Table 8. Band gap of some solids
Material	Eg (eV)
YPt₂B₂C	0
Y₂AlGe₃	0